Reported measurements

composition & method & activation energy of diffusion [eV] \\
\hline
Pd (α, tritium; solubility converted from hydrogen data, for T, 473 to 873 K) & experiment & 0.213 \\
Si (neutral vacancy component, intrinsic diffusion, for As) & experiment & 3.44 \\
SiO2 (amorphous, quartz glass, for Fe, 1373 to 1573 K) & experiment & 1.81 \\
Pb (for Pb) & experiment & 1.1247 \\
Si (for O, 1573 K) & experiment & 2.44 \\
Zn (P63/mmc, hcp, for Cu) & experiment & 1.2852 \\
RbAg4I5 (for Ag) & experiment & 0.09 \\
NbH0.07 (tracer diffusion, H/Nb = 7.0%, for H, 375 to 475 K) & experiment & 0.114 \\